Measured properties

## Mg (hexagonal, 293 K)
Experimental results
unit cell: a = 3.2 Å, c = 5.2 Å

## Mo2As3 (mC20)
Experimental results
unit cell: a = 16.061 Å, b = 3.235 Å, c = 9.643 Å

## Tl2Ba2Ca2Cu3O10 (I4/mmm)
Experimental results
unit cell: a = 3.85 Å, c = 35.638 Å

## La2O2S (P-3m1, A-type rare earth oxide)
Experimental results
unit cell: a = 4.051 Å, c = 6.943 Å

## Na2PbO3 (Fm-3m, disordered NaCl type)
Experimental results
unit cell: a = 4.69 Å

## Er (P63/mmc, hcp, 293 K)
Experimental results
unit cell: a = 3.559 Å, c = 5.592 Å

## CaAl2Si2O8 (anorthite, triclinic, synthetic, hydrothermal 1060 C)
Experimental results
unit cell: a = 8.182 Å, b = 12.872 Å, c = 14.181 Å

## Np (α (A24))
Experimental results
unit cell: a = 4.723 Å, b = 4.887 Å

## (ZrO2)0.79(Y2O3)0.21 (cubic fluorite)
Experimental results
unit cell: a = 5.198 Å

## CeRh3C (Pm-3m, perovskite (C-filled Cu3Au type))
Experimental results
unit cell: a = 4.117 Å

## KAu4Sn2 (I-4c2, tetragonal)
Experimental results
unit cell: a = 8.847 Å, c = 8.178 Å

## AgI (body-centred cubic iodine lattice, disordered Ag (called γ here, usually α-AgI), phase stable above 146 C)
Experimental results
unit cell: a = 5.03 Å

## Pt0.42Re0.58 (hexagonal (Re) solid solution, saturation limit, composition approximate)
Experimental results
unit cell: a = 2.766 Å, c = 4.431 Å

## CrPS4
Experimental results
unit cell: a = 10.871 Å, b = 7.254 Å, c = 6.14 Å

## GeBi3Te4 (trigonal)
Experimental results
unit cell: a = 4.362 Å, c = 31.381 Å

## NdIr4B4 (P42/n, NdCo4B4 type)
Experimental results
unit cell: a = 7.616 Å, c = 3.974 Å

## Sr0.998La0.002F2.002 (Fm-3m, fluorite)
Experimental results
unit cell: a = 5.781 Å

## FeS (P4/nmm, mackinawite)
Experimental results
unit cell: c = 5.047 Å

## TmTe (Fm-3m, NaCl type, 298 K)
Experimental results
unit cell: a = 6.346 Å

## Mg3B7O13Cl (orthorhombic boracite)
Experimental results
unit cell: c = 12.07 Å

## Fe0.725Nb0.275 (P63/mmc, powder, C14 Laves, Fe-rich phase in equilibrium with gamma at 1473 K)
Experimental results
unit cell: a = 4.81 Å, c = 7.852 Å

## Nd0.6Sr0.4Co0.6Fe0.4O3 (powder, orthorhombic GdFeO3-type perovskite, oxygen content 3-delta)
Experimental results
unit cell: a = 5.397 Å, b = 5.439 Å, c = 7.635 Å

## Nd3Co11B4 (P6/mmm, Ce3Co11B4 type, 298 K)
Experimental results
unit cell: a = 5.132 Å

## BaTiO3 (P4mm, tetragonal, 293 K)
Experimental results
unit cell: a = 3.986 Å, c = 4.026 Å